{"formula": "Ce0.975Ti2O5.95 (powder, brannerite, 298 K)", "source": "lab-measured", "monoclinic angle β [°]": 119.23}
{"formula": "Cu3SbS3 (intermediate skinnerite (β))", "source": "lab-measured", "monoclinic angle β [°]": 90.29}
{"formula": "CaMg(AsO4)F (tilasite)", "source": "lab-measured", "monoclinic angle β [°]": 121.17}
{"formula": "Na2CuP1.5As0.5O7 (powder, β-Na2CuP2O7 type, alternative monoclinic cell setting with beta 147.24 deg, 298 K)", "source": "lab-measured", "monoclinic angle β [°]": 147.24}